Laboratory data

According to lab measurements, LiNbO3 (constant electric field) has an elastic constant C13 of 69.34 GPa.